Reported measurements

formula & method & standard entropy [J/(mol K)] \\
\hline
PbCO3 (Pnma, orthorhombic, 298 K) & experiment & 130.96 \\
SrSO4 (298 K) & experiment & 117.57 \\
Cu9TlTe5 (298 K) & experiment & 637 \\
CoF2 (298 K) & experiment & 82.1 \\